Experimental results

As measured, Cs(UO2)2F5 is found to have a unit cell of a = 12.149 Å, b = 11.862 Å, c = 12.366 Å.
As measured, Co3O4 (Fd-3m, H1_1 (spinel type)) is found to have a unit cell of a = 8.09 Å.
As measured, HgPo (Fm-3m, NaCl type, 298 K) is found to have a unit cell of a = 6.25 Å.
Mn2O3 (Ia-3, D5_3 (bixbyite type)) was studied experimentally, and its unit cell equals a = 9.42 Å.
As measured, Sb2S3 (stibnite) is found to have a unit cell of a = 11.2 Å, b = 11.28 Å, c = 3.83 Å.
As measured, NaTl (Fd-3m, B32 (NaTl type)) is found to have a unit cell of a = 7.473 Å.
As measured, Nd2(SO4)3 (monoclinic, B2/b setting, unique axis c, gamma = 109.78 deg) is found to have a unit cell of a = 21.72 Å, b = 6.904 Å, c = 6.673 Å.
InPS4 (tetragonal) was studied experimentally, and its unit cell equals c = 9 Å.
Cr3Ge (Pm-3n, A15) was studied experimentally, and its unit cell equals a = 4.645 Å.
As measured, Pm (P63/mmc, dhcp, 298 K) is found to have a unit cell of a = 3.65 Å, c = 11.656 Å.
TaMn2 (P63/mmc, MgZn2 type (C14)) was studied experimentally, and its unit cell equals c = 7.947 Å.
As measured, TiCu3 (TiCu3 type, orthorhombic) is found to have a unit cell of c = 4.313 Å.
Pd(PO3)2 was studied experimentally, and its unit cell equals a = 4.233 Å, b = 4.571 Å, c = 12.472 Å.
As measured, Cu3As (I-43d, α-domeykite) is found to have a unit cell of a = 9.619 Å.
Nb6Sn5 (β-Ti6Sn5 type, orthorhombic) was studied experimentally, and its unit cell equals b = 9.199 Å.
As measured, NaMn2(Si3BO9)(OH)2(H2O)2 (nolzeite, along c) is found to have a unit cell of c = 11.017 Å.
Ba2CuUO6 (tetragonally distorted perovskite) was studied experimentally, and its unit cell equals a = 8.18 Å, c = 8.84 Å.
ZrC (fcc) was studied experimentally, and its unit cell equals a = 4.685 Å.
Mg2TiO4 (Fd-3m, ceramic, cubic spinel, slowly cooled from 1000 C) was studied experimentally, and its unit cell equals a = 8.45 Å.
As measured, NiLiPO4 (olivine type, Pnma setting) is found to have a unit cell of a = 10.03 Å, b = 5.85 Å, c = 4.68 Å.
As measured, PrO1.65 (bcc) is found to have a unit cell of a = 11.07 Å.
As measured, Ba7Nb3.8Cr0.2MoO20.005 (P-3m1, powder, 1073 K) is found to have a unit cell of a = 5.923 Å, c = 16.706 Å.
La1.33Ba2.67Cu3O7.67 (powder, Sr4Ti3O10-derived, orthorhombic, nominal oxygen content) was studied experimentally, and its unit cell equals a = 3.956 Å, b = 3.903 Å, c = 28.744 Å.
As measured, HoBa2Cu3O7 (orthorhombic 123) is found to have a unit cell of b = 3.886 Å.